Values from experiment

As measured, SiO2 (amorphous, filament) is found to have a density of 2188 kg/m³. Mo (1873 K) was studied experimentally, and its density equals 10000 kg/m³.